Laboratory data

CsSbCl6 (β) | lab-measured | melting point 560 °C
TiS (dissociates above 1000 C) | lab-measured | melting point 1780 °C
KBF3(CN) (orthorhombic) | lab-measured | melting point 170 °C
Na2Cr2O7 | lab-measured | melting point 357 °C